Laboratory data

formula & method & unit cell \\
\hline
Tl (P63/mmc, α, hcp, 291 K) & experiment & a = 3.45 Å, c = 5.51 Å \\
NaCrSi2O6 (ureyite, synthetic, almost pure) & experiment & a = 9.55 Å, b = 8.71 Å, c = 5.27 Å \\
(NH4)3Ga2(PO4)3 (monoclinic) & experiment & a = 13.39 Å \\
Cu2GeSe3 (tetragonal, 393 K) & experiment & a = 5.6 Å, c = 10.98 Å \\